Reported measurements

In the laboratory, Si (very heavily phosphorus-doped, approximate, Hall) shows an electron mobility of 60 cm²/(V s). In the laboratory, GaAs (film, 3.1e+15 carriers per cm³, n-type, N-doped epitaxial layer, NH3 added in growth) shows an electron mobility of 4600 cm²/(V s). According to lab measurements, GaSb (F-43m, zincblende, carrier density below 1e15 cm-3, 300 K) has an electron mobility of 5000 cm²/(V s). In the laboratory, (In0.36Ga0.64)2O3 (film, 2.5e+19 carriers per cm³, n-type, co-sputtered, after heating through CdTe deposition temperature profile, Hall) shows an electron mobility of 9.1 cm²/(V s). According to lab measurements, GaN (approximate) has an electron mobility of 1000 cm²/(V s). In the laboratory, Hg0.7Cd0.3Te (film, 6e+15 carriers per cm³, n-type, Hg-annealed at 260 C, Hall, 300 K) shows an electron mobility of 3000 cm²/(V s). In the laboratory, Au (Hall, 298 K) shows an electron mobility of 31.3 cm²/(V s). In the laboratory, InAs (F-43m, zincblende, donor density about 1e15 cm-3, 77 K) shows an electron mobility of 300000 cm²/(V s).